formula & method & zone-centre TO phonon [cm⁻¹] \\
\hline
KBr (200 K) & experiment & 117 \\
Ga0.525In0.475P (film, InP-like mode, partially ordered alloy, 298 K) & experiment & 327 \\